Values from experiment

- Os (298 K): linear thermal expansion coefficient (measured) 5.1 10⁻⁶/K
- YbB12 (300 to 1300 K): linear thermal expansion coefficient (measured) 5.7 10⁻⁶/K
- Yb (500 K): linear thermal expansion coefficient (measured) 26 10⁻⁶/K
- SiC (ceramic, self-bonded): linear thermal expansion coefficient (measured) 3.8 10⁻⁶/K
- EuB6 (mean from 293 K to between 773 and 1073 K, 293 K): linear thermal expansion coefficient (measured) 6.9 10⁻⁶/K
- Cd (P63/mmc, hcp): linear thermal expansion coefficient (measured) 30 10⁻⁶/K
- BaNdCo1.8Fe0.2O6 (double perovskite, oxygen-deficient (O6-delta), low-temperature range, 298 to 523 K): linear thermal expansion coefficient (measured) 19 10⁻⁶/K
- Cs2CuCl4 (powder, along a, 275 K): linear thermal expansion coefficient (measured) 35 10⁻⁶/K
- Zn (rounded to one significant figure): linear thermal expansion coefficient (measured) 30 10⁻⁶/K
- Cu3Au (Cu3Au I, ordered, 500 K): linear thermal expansion coefficient (measured) 18 10⁻⁶/K
- ZrN (Fm-3m, rocksalt, 298 K): linear thermal expansion coefficient (measured) 7.8 10⁻⁶/K
- YLiF4 (tetragonal, along a, 300 K): linear thermal expansion coefficient (measured) 13 10⁻⁶/K
- Al2O3 (ceramic, 99.5% alumina, 298 to 573 K): linear thermal expansion coefficient (measured) 6.7 10⁻⁶/K
- Ag3Al (cubic, 298 K): linear thermal expansion coefficient (measured) 21 10⁻⁶/K
- Al2O3 (sapphire): linear thermal expansion coefficient (measured) 5.4 10⁻⁶/K
- NdCoO3 (Pnma, ceramic, orthorhombic GdFeO3-type perovskite, average on heating in air, oxygen content 3-delta): linear thermal expansion coefficient (measured) 28 10⁻⁶/K
- Na (Im-3m, bcc, 298 K): linear thermal expansion coefficient (measured) 70 10⁻⁶/K
- BaYCo1.4Cu0.6O6 (double perovskite, oxygen-deficient (O6-delta), wide-range average, may include chemical expansion, 303 to 1123 K): linear thermal expansion coefficient (measured) 15 10⁻⁶/K
- W2B (I4/mcm, CuAl2 type): linear thermal expansion coefficient (measured) 6.7 10⁻⁶/K
- Ta (1200 K): linear thermal expansion coefficient (measured) 7.5 10⁻⁶/K
- Bi (in the basal plane, 300 K): linear thermal expansion coefficient (measured) 12 10⁻⁶/K
- InN (P63mc, wurtzite, along a, 100 to 673 K): linear thermal expansion coefficient (measured) 3.6 10⁻⁶/K
- TiO2 (P42/mnm, rutile, along c): linear thermal expansion coefficient (measured) 8.3 10⁻⁶/K
- Nb (Im-3m, bcc, 273 to 373 K): linear thermal expansion coefficient (measured) 7 10⁻⁶/K
- SrTiO3 (Pm-3m, cubic perovskite): linear thermal expansion coefficient (measured) 11 10⁻⁶/K
- USi3 (293 to 523 K): linear thermal expansion coefficient (measured) 13 10⁻⁶/K
- Cu (sheet glued on graphite, 298 to 403 K): linear thermal expansion coefficient (measured) 20 10⁻⁶/K
- NiO (473 to 1273 K): linear thermal expansion coefficient (measured) 14 10⁻⁶/K
- ZrB2: linear thermal expansion coefficient (measured) 8 10⁻⁶/K
- Be (500 K): linear thermal expansion coefficient (measured) 15 10⁻⁶/K
- Nd (150 K): linear thermal expansion coefficient (measured) 6.7 10⁻⁶/K
- Au (600 K): linear thermal expansion coefficient (measured) 16 10⁻⁶/K